Si (amorphous, film, D- level (D0/D- transition), undoped hydrogenated a-Si:H, for dangling bond) by measurement -> defect level below the conduction band 0.6 eV
Si (donor, substitutional, approximate value, for P) by measurement -> defect level below the conduction band 0.05 eV